Values from experiment

BP (zero frequency) was studied experimentally, and its static permittivity equals 11.
As measured, LaAlO3 (K11 and K33 about equal, at 145 GHz) is found to have a static permittivity of 24.1.
CdS (P63mc, wurtzite) was studied experimentally, and its static permittivity equals 9.2.
TlI (at 1 MHz, 298 K) was studied experimentally, and its static permittivity equals 21.8.
ZnO (in the basal plane) was studied experimentally, and its static permittivity equals 7.4.
TiO2 (P42/mnm, rutile, at 10 kHz-1 MHz, in the basal plane, 300 K) was studied experimentally, and its static permittivity equals 86.
As measured, Sm(Mg0.5Ti0.5)O3 (ceramic, microwave frequency) is found to have a static permittivity of 25.
As measured, NiNb2O6 (ceramic, microwave frequency) is found to have a static permittivity of 22.6.
As measured, LiCl (Fm-3m, NaCl structure, 200 K) is found to have a static permittivity of 11.56.
SrTiO3 (at 1 kHz, 298 K) was studied experimentally, and its static permittivity equals 233.
As measured, Si3N4 (amorphous, film, at 1 MHz, PECVD film, hydrogen-containing) is found to have a static permittivity of 7.
SiO2 (amorphous, fused quartz fiber, at 1 MHz) was studied experimentally, and its static permittivity equals 4.
PbF2 (Fm-3m, fluorite, 298 K) was studied experimentally, and its static permittivity equals 29.
As measured, Mg3Pr4Al44O75 (ceramic, magnetoplumbite, microwave, nominal composition, minor unknown phase, 298 K) is found to have a static permittivity of 14.5.
As measured, TiO2 (ceramic, at 1 MHz, typical commercial ceramic) is found to have a static permittivity of 85.
As measured, Ca0.5Sr0.5Ti0.5(Mg0.3333Nb0.6667)0.5O3 (ceramic, at microwave frequency) is found to have a static permittivity of 60.
As measured, CdS (P63mc, wurtzite) is found to have a static permittivity of 10.3.
As measured, Ca0.9Sm0.1Mg0.05Ti0.95O3 (ceramic, at 3.2 GHz) is found to have a static permittivity of 87.
TlCl (Pm-3m, CsCl type (B2), at 0.5-1 MHz) was studied experimentally, and its static permittivity equals 32.
Bi2ZnB2O7 (eps33 component, constant stress, along c, 298 K) was studied experimentally, and its static permittivity equals 18.3.
As measured, Ba0.9Bi0.1Li0.05Ta0.05Ti0.9O3 (ceramic) is found to have a static permittivity of 1000.
MgF2 (in the basal plane) was studied experimentally, and its static permittivity equals 5.5.
LiNbO3 (effective value for photorefractive grating, along c) was studied experimentally, and its static permittivity equals 29.
As measured, LiNbO3 (clamped, congruent, doped 2.5 mol% ZrO2, along c, 298 K) is found to have a static permittivity of 30.5.